Ti (standard enthalpy of atomisation from the element's standard state, not 0 K energy) by measurement -> cohesive energy 474 kJ/mol